Laboratory data

Experiments find that Al0.087Ga0.913As (film, 1.8e+15 carriers per cm³, n-type, OMVPE epitaxial layer, Hall, 300 K) has an electron mobility of 5200 cm²/(V s).